formula, source, heat of fusion [kJ/mol]
Pd, measured, 17
KSCN, measured, 13
KCl (cubic), measured, 26
"V (Im-3m, bcc)", measured, 23
SiO2 (cristobalite), measured, 10
Mg2Si, measured, 85
TlF, measured, 14
BiCl3, measured, 24
Na2S, measured, 19
Ni, measured, 18
H3PO3, measured, 13
"K2SO4 (P63mc, hexagonal)", measured, 34
Al, measured, 11
MnF2, measured, 23
BF3, measured, 4.2
"Kr (Fm-3m, fcc)", measured, 1.6